Experiments find that W (drawn) has a shear modulus of 148.1 GPa. Experiments find that Si (derived from measured stiffness coefficients, along [100]) has a shear modulus of 79 GPa. Experiments find that (PbS)1.18(TiS2)2 (polycrystal, G1, interlayer shear, from VT1 and density, textured polycrystal, in the basal plane) has a shear modulus of 5.9 GPa. Experiments find that Sr has a shear modulus of 6.9 GPa. Experiment gives Fe (soft iron, 293 K) a shear modulus of 81.6 GPa. Experiments find that MgSiO3 (ilmenite) has a shear modulus of 132 GPa. Experiments find that Mg3Al2Si3O12 (pyrope, Voigt-Reuss-Hill average, 298 K) has a shear modulus of 89.6 GPa. Experiments find that Pu (α, 298 K) has a shear modulus of 45 GPa.